Experimental results

compound, source, core-level binding energy [eV]
"Se (2s, for Se)", experimental, 1654
"Hf (3d5/2, for Hf)", experimental, 1662
"C (powder, graphite, C 1s, C-C component, in unmilled Si/graphite/h-BN powder mixture, for C)", experimental, 284.3
"Fe2O3 (Fe 2p, for Fe)", experimental, 710
"Si (2p, for Si)", experimental, 99.15
"Tm2O3 (4f, ionization energy from vacuum level, main peak, for Tm)", experimental, 17.7
"Cu2S (powder, Cu 2p3/2, for Cu)", experimental, 932.48
"Sr (4s, for Sr)", experimental, 38.8
"Na2MoO4 (1s, C 1s = 285.0 eV reference, for O)", experimental, 530.7
"KF (2s, for F)", experimental, 28.8
"In2S3 (3d3/2, for In)", experimental, 452.4
"KReO4 (4f7/2, for Re)", experimental, 47.9
"Cs11O3Rb7 (4d3/2, for Cs)", experimental, 79.3
"Ge (2p1/2, for Ge)", experimental, 1249
"CaSO4 (2p, whiskers, survey spectrum, for S)", experimental, 169
"KIO3 (powder, 2p3/2, relative to vacuum, charging-corrected with C 1s = 290.0 eV, for K)", experimental, 298.1